As measured, ZrB2 (ceramic, corrected to full density from 92.5% dense, 323 K) is found to have a thermal conductivity of 125 W/(m K).
KBr (500 K) was studied experimentally, and its thermal conductivity equals 2.4 W/(m K).
As measured, Cu (commercial purity, oxygen-bearing, 940 K) is found to have a thermal conductivity of 339 W/(m K).
As measured, ZrO2 (ceramic, monoclinic, undoped, 373 K) is found to have a thermal conductivity of 6.2 W/(m K).
Fe (Armco iron, 99.75% pure, 400 K) was studied experimentally, and its thermal conductivity equals 65.7 W/(m K).
As measured, Y2O3 (100 K) is found to have a thermal conductivity of 140 W/(m K).
As measured, GdSi2 (approximate, 293 K) is found to have a thermal conductivity of 6.07 W/(m K).
As measured, AlN (ceramic, 5 wt% Y2O3 sintering aid, annealed 20 h at 1800 C, 298 K) is found to have a thermal conductivity of 224 W/(m K).
As measured, UN (sample density 14.02 g/cm3, minor C and O, 1073 K) is found to have a thermal conductivity of 21 W/(m K).
As measured, Al2O3 (sapphire, synthetic crystal, 50 K) is found to have a thermal conductivity of 6000 W/(m K).
As measured, Al2O3 (ceramic, hot pressed, essentially pure, typical tool material, 373 K) is found to have a thermal conductivity of 29 W/(m K).
NaAlSi3O8 (albite, average over directions) was studied experimentally, and its thermal conductivity equals 2.37 W/(m K).